Q: What resistivity has been measured for Re (298 K)?
A: 20 μΩ cm.

Task: give the experimental result for Ti (273 K).
Answer: resistivity 43 μΩ cm

Task: give the experimental result for Al0.989Mg0.011 (polycrystal, 350 K).
Answer: resistivity 3.8 μΩ cm

Q: What resistivity has been measured for Ag (electrical conductivity)?
A: 1.6 μΩ cm.

Q: What resistivity has been measured for YBa2Cu4O8 (ab-plane, normal state, in the basal plane, 300 K)?
A: 75 μΩ cm.

Task: give the experimental result for Zr55Al10Cu35 (amorphous, metallic glass, 300 K).
Answer: resistivity 256 μΩ cm

Q: What resistivity has been measured for Pt0.826Rh0.174 (nominal 90 wt% Pt, 10 wt% Rh, 293 K)?
A: 19 μΩ cm.

Task: give the experimental result for Gd (at standard temperature, along c).
Answer: resistivity 122 μΩ cm

Task: give the experimental result for Hg (solid, 100 K).
Answer: resistivity 7.9 μΩ cm

Q: What resistivity has been measured for K (heading says room temperature, text says near 0 C)?
A: 6.6 μΩ cm.

Q: What resistivity has been measured for Cu3Si (film, 293 K)?
A: 53 μΩ cm.

Q: What resistivity has been measured for Cd (hexagonal, in the basal plane, 273 K)?
A: 6.3 μΩ cm.

Task: give the experimental result for Au0.98Cd0.02 (disordered solid solution).
Answer: resistivity 3.3 μΩ cm

Q: What resistivity has been measured for TiSi2 (film, metal on poly-Si reaction, annealed at ≤1000 C)?
A: 13 μΩ cm.

Task: give the experimental result for CrO2 (rutile or MoO2 type, 300 K).
Answer: resistivity 300 μΩ cm

Task: give the experimental result for Ag (electrical conductivity, 300 K).
Answer: resistivity 1.6 μΩ cm

Task: give the experimental result for Pt (99.85% Pt, 298 K).
Answer: resistivity 11 μΩ cm

Q: What resistivity has been measured for Pb (electrical conductivity, 100 K)?
A: 6.7 μΩ cm.

Task: give the experimental result for Cu (Fm-3m, fcc, 293 K).
Answer: resistivity 1.7 μΩ cm

Task: give the experimental result for Fe29Ni49P14B6Si2 (amorphous).
Answer: resistivity 150 μΩ cm

Q: What resistivity has been measured for Zn (hcp, 293 K)?
A: 5.9 μΩ cm.

Q: What resistivity has been measured for Pt (120 K)?
A: 4.2 μΩ cm.

Q: What resistivity has been measured for Ta55Rh45 (amorphous)?
A: 199 μΩ cm.

Q: What resistivity has been measured for As (residual resistivity subtracted, 273.15 K)?
A: 26 μΩ cm.